Values from experiment

composition, source, thermal conductivity [W/(cm K)]
Al2O3 (1400 K), measured, 0.06
"Al2O3 (as-received Verneuil crystal, about 0.01% impurities, peak value, 34 K)", measured, 68
Zr (700 K), measured, 0.209
"Se (amorphous, 273.2 K)", measured, 0.00428